Task: give the experimental result for PbF2 (beta, 298.15 K).
Answer: formation enthalpy -675.99 kJ/mol

Task: give the experimental result for FeO (Fm-3m, wüstite, NaCl type, iron-deficient Fe1-xO, 298 K).
Answer: formation enthalpy -267 kJ/mol

Task: give the experimental result for RuS2 (Pa-3, pyrite type, 298 K).
Answer: formation enthalpy -205.8 kJ/mol

Q: What formation enthalpy has been measured for U3Si5 (hexagonal)?
A: -354 kJ/mol.

Task: give the experimental result for ZnSe (α, third-law evaluation of vapour pressure, 298.15 K).
Answer: formation enthalpy -181.8 kJ/mol

Task: give the experimental result for Mn5Si3 (hexagonal, 298 K).
Answer: formation enthalpy -244.3 kJ/mol

Task: give the experimental result for Co(OH)2 (pink form, precipitated, 298 K).
Answer: formation enthalpy -539.7 kJ/mol

Task: give the experimental result for PbSeO4 (298.15 K).
Answer: formation enthalpy -607.3 kJ/mol

Q: What formation enthalpy has been measured for CuCl2 (298 K)?
A: -206 kJ/mol.

Q: What formation enthalpy has been measured for Na2SiO3 (orthorhombic, 298 K)?
A: -1563.1 kJ/mol.

Task: give the experimental result for Fe3C (cohenite, 298 K).
Answer: formation enthalpy 24.9 kJ/mol

Q: What formation enthalpy has been measured for Cu3TlTe2 (298 K)?
A: -115.2 kJ/mol.